Reported measurements

compound & method & bulk modulus [GPa] \\
\hline
CsBr (cubic, from single-crystal elastic constants, 573 K) & experiment & 13.9 \\
Pb (Fm-3m, fcc, 298 K) & experiment & 46 \\
MgF2 (tetragonal) & experiment & 101.32 \\
Fe2O3 (R-3c, hematite, isothermal, pressure derivative assumed 4) & experiment & 228 \\
SrO (Fm-3m, rock salt, adiabatic, 300 K) & experiment & 82.37 \\
Kr (Fm-3m, fcc, low temperature) & experiment & 3.61 \\
Sn (Fd-3m, α (diamond cubic)) & experiment & 42.6 \\
Al & experiment & 74.6 \\
CdO (Fm-3m, halite) & experiment & 148 \\
Kr (fcc, low temperature) & experiment & 3.5 \\
Si (isothermal) & experiment & 98 \\
LiF (polycrystal, cubic, isotropic average from single-crystal data, 293 K) & experiment & 67 \\
NaI (300 K) & experiment & 15.9 \\
C (Fd-3m, diamond, 298 K) & experiment & 436 \\
FeAl (Pm-3m, B2) & experiment & 150 \\
LaB6 (derived from measured elastic constants, 300 K) & experiment & 163.2 \\
Pb (isothermal, 298 K) & experiment & 41 \\
CaSiO3 (perovskite) & experiment & 236 \\
Cr2GeC & experiment & 169 \\
MgCO3 (R-3c, calcite type, adiabatic, Hill average from measured single-crystal stiffnesses, 298 K) & experiment & 113.8 \\
CsCl (polycrystal, cubic, polycrystalline average calculated from single-crystal elastic data, 293 K) & experiment & 18 \\
GaSb (F-43m, zincblende) & experiment & 57.8 \\
AgBr (from single-crystal elastic constants, 298 K) & experiment & 40.8 \\
Co2SiO4 (adiabatic, isotropic average, 700 K) & experiment & 140.4 \\
InAs (average of literature values, 300 K) & experiment & 59.1 \\
Al2O3 (trigonal, Reuss value derived from single-crystal elastic constants, 293 K) & experiment & 250.9 \\
BaCO3 (witherite, isothermal, pressure derivative assumed 4) & experiment & 50 \\
RbBr (from single-crystal elastic constants, 260 K) & experiment & 14.1 \\
Ti (hcp) & experiment & 108 \\
Ar (solid, 77 K) & experiment & 1.26 \\
GeO2 (quartz structure, isothermal) & experiment & 34.3 \\
Y3Al5O12 (Ia-3d, garnet) & experiment & 186 \\